Reported measurements

Measurements on Ag (for Ag) yield a vacancy formation energy of 23 kcal/mol.
By experiment, one obtains for Au a vacancy formation energy of 22 kcal/mol.